Measured properties

Ca5(PO4)3F (fluoroapatite, 298 K) by measurement -> formation enthalpy -1640 kcal/mol
UN (recommended value, 298 K) by measurement -> formation enthalpy -72 kcal/mol